Measured properties

formula	Curie-Weiss temperature (lab-measured) [K]
Co (paramagnetic Curie temperature, extrapolated from above Tc)	1428
Co0.503Zn0.497Al2O4 (Fd-3m, spinel)	-4
MnAl2O4 (Fd-3m, spinel, 6% Mn on B site)	-143
Fe0.780Al0.220 (Curie-Weiss fit between 1350 and 1500 K)	1014
GdCu2Ge2	-24
TbCoO3 (powder, fit below 350 K)	-2
Ce (P63/mmc, β (dhcp), polycrystal or directional average)	-41
PrOs4B4 (P42/n, NdCo4B4 type)	-9
VBr3 (FeCl3 type)	-20
FeF2 (amorphous, film, Curie-Weiss fit, 21 K to room temperature)	22
Na2IrO3 (C2/m)	-125
Er (P63/mmc, hcp)	47.2
MnInCrS4 (Fd-3m, spinel)	-36
Cu0.974Mn0.026	8.3
NiS2 (Pa-3, pyrite type)	-740
EuNi2As2	-12